Laboratory data

Experiments find that CdF2 has a cohesive energy of 229.8 kcal/mol.
Experiments find that Co (enthalpy of atomisation at 298 K, 298 K) has a cohesive energy of 102.4 kcal/mol.
Experiment gives Zr (heat of sublimation to atoms at 25 C, 298 K) a cohesive energy of 146 kcal/mol.
Experiment gives Al (298 K) a cohesive energy of 75 kcal/mol.
Experiments find that Pd (heat of sublimation, 298 K) has a cohesive energy of 93 kcal/mol.
Experiment gives K (enthalpy of atomisation at 298 K, 298 K) a cohesive energy of 21.42 kcal/mol.
Experiments find that Te (standard enthalpy of formation of gaseous atoms) has a cohesive energy of 45.5 kcal/mol.
Experiments find that Tm (atomization enthalpy at 298 K, 298 K) has a cohesive energy of 58.3 kcal/mol.
Experiments find that Ni (sublimation enthalpy to monatomic gas at 298 K, 298 K) has a cohesive energy of 102.8 kcal/mol.
Experiments find that Pr (atomization enthalpy at 298 K, 298 K) has a cohesive energy of 85 kcal/mol.
Experiments find that ScAs (six-coordinate structure) has a cohesive energy of 227 kcal/mol.
Experiments find that Ni (corrected to 0 K, 0 K) has a cohesive energy of 101 kcal/mol.
Experiment gives La (heat of atomisation) a cohesive energy of 103.5 kcal/mol.
Experiment gives Ir (heat of atomization, 300 K) a cohesive energy of 155 kcal/mol.
Experiment gives Pr (enthalpy of vaporization of the solid at 298 K, 298 K) a cohesive energy of 85 kcal/mol.
Experiment gives K (enthalpy of atomization at 298 K, 298 K) a cohesive energy of 21.42 kcal/mol.
Experiment gives Cu (heat of sublimation, approximate) a cohesive energy of 81 kcal/mol.
Experiment gives Li2O (0 K) a cohesive energy of 275.99 kcal/mol.
Experiment gives Re (enthalpy of atomization at 298.15 K, 298 K) a cohesive energy of 187 kcal/mol.
Experiment gives InP (F-43m, sphalerite, heat of atomization from formation and evaporation heats) a cohesive energy of 157.4 kcal/mol.
Experiments find that Ni (298 K) has a cohesive energy of 102.8 kcal/mol.
Experiments find that SrS (Fm-3m, rock salt) has a cohesive energy of 213.7 kcal/mol.
Experiments find that Be (enthalpy of atomisation at 298 K, 298 K) has a cohesive energy of 76.63 kcal/mol.
Experiment gives Mg (P63/mmc, hcp, heat of sublimation) a cohesive energy of 35 kcal/mol.
Experiment gives Ga (orthorhombic, sublimation enthalpy to monatomic gas, 298.15 K) a cohesive energy of 66.2 kcal/mol.
Experiments find that Nb (Im-3m, bcc, enthalpy of atomization, 288 K) has a cohesive energy of 172.53 kcal/mol.
Experiments find that Si (enthalpy of formation of gaseous atoms at 298 K, 298 K) has a cohesive energy of 109 kcal/mol.
Experiments find that Ti (heat of formation of gaseous atoms) has a cohesive energy of 113 kcal/mol.
Experiment gives Xe (solid, corrected to 0 K, 0 K) a cohesive energy of 3.4 kcal/mol.
Experiments find that SiO2 (crystalline) has a cohesive energy of 445.8 kcal/mol.
Experiment gives NaCl (Fm-3m, rock-salt) a cohesive energy of 153.2 kcal/mol.
Experiments find that Sn (β, heat of sublimation at 25 C, 298 K) has a cohesive energy of 70 kcal/mol.